Values from experiment

## SrCl2 (Fm-3m, fluorite, anion Frenkel pair enthalpy, for Cl)
Measured results
Frenkel pair formation energy: 1.7 eV

## SrO (for O, 1063 to 1373 K)
Measured results
Frenkel pair formation energy: 3 eV

## SrF2 (anion Frenkel enthalpy, for F)
Measured results
Frenkel pair formation energy: 2.05 eV

## CaF2 (for F)
Measured results
Frenkel pair formation energy: 2.82 eV